Experimental results

formula	longitudinal speed of sound (experimental) [m/s]
Ni	5500
BeO	10940
Se (293 K)	3350
Tl (293 K)	1630
YS (Fm-3m, polycrystal, NaCl type)	5794
Sr (293 K)	2780
Zn4Si2O7(OH)2(H2O) (hemimorphite, near a-c plane; along = direction cosines, along [0.159,-0.016,-0.987], 298 K)	5897
Zn4Si2O7(OH)2(H2O) (hemimorphite, near a-b plane; along = direction cosines, along [-0.84,-0.541,0.036], 298 K)	5691